Measured properties

| composition | unit cell, lab-measured |
|---|---|
| CoSe (P63/mmc, NiAs type, composition may deviate from nominal) | a = 3.61 Å, c = 5.28 Å |
| NbS3 (monoclinic, first setting, unique axis c along chains) | a = 9.68 Å, b = 14.83 Å, c = 3.37 Å |
| Hg2SnSe4 (I-4, thiogallate (defect chalcopyrite)) | a = 5.779 Å |
| Fe3B (tetragonal) | a = 8.63 Å |
| Fe2.909Cr0.107Al0.492Si0.492 (Fm-3m, powder, DO3, 298 K) | a = 5.72 Å |
| YbRhSn (P-62m, Fe2P type) | a = 7.52 Å, c = 3.67 Å |
| Cu5FeS4 (bornite, isometric (high form), disordered high-temperature form, stable above 228 C) | a = 5.5 Å |
| Ba3Cu1.2Zn0.4Mn0.4Fe24O41 (P63/mmc, ceramic, Z-type hexaferrite, 298 K) | a = 5.89 Å, c = 52.27 Å |